Measured properties

CaF2 (Fm-3m, fluorite) by measurement -> melting point 1420 °C
(NPF2)3 by measurement -> melting point 28 °C
CrO3 (orthorhombic) by measurement -> melting point 197 °C
V2O3 by measurement -> melting point 1970 °C